Measured properties

formula, source, stacking-fault energy [J/m²]
"Mo0.97Nb0.03Si2 (I4/mmm, (110) face, C11b, nominal composition)", experimental, 0.315
NiCo (powder), experimental, 0.0408